formula	Young's modulus (measured) [GPa]
Be (polycrystal, 298 K)	287.14
Cu0.71Zn0.29 (70-30 brass by weight, 298 K)	110